Values from experiment

composition & method & bond length [Å] \\
\hline
CoAs3 (Im-3, skutterudite, shorter edge of anion ring, for As-As, 298 K) & experiment & 2.48 \\
Cs8Mo30Se32 (R-3, within Mo(1) triangle, for Mo-Mo) & experiment & 2.644 \\